compound, source, bond length [Å]
"CaSe (Fm-3m, rock-salt, for Ca-Se)", experimental, 2.955
"BaF2 (Fm-3m, fluorite, for Ba-F)", experimental, 2.685
"FeSb2 (Pnnm, marcasite/loellingite type, four of the six cation-anion bonds, for Fe-Sb, 298 K)", experimental, 2.575
"BeO (P63mc, bromellite, wurtzite, mean distance, approximate, for Be-O)", experimental, 1.65
"VF2 (P42/mnm, rutile, for V-F)", experimental, 2.083
"CuAsS (lautite, for As-As)", experimental, 2.49
"PdSi (Pnma, MnP type, for Pd-Si)", experimental, 2.449
"MnCl2(H2O)4 (P21/c, monoclinic, for Mn-Cl)", experimental, 2.488
ZnO (for Zn-O), experimental, 1.97
"Pb (fcc, for Pb-Pb, 298 K)", experimental, 3.5
"Bi1.8Ce0.2Mo3O12 (powder, ordered defect scheelite, Mo(1)-O(10) bond, for Mo-O)", experimental, 1.85
"Na2Mg3Al2Si8O22(OH)2 (glaucophane, mean of six, M3 site, for Mg-O)", experimental, 2.094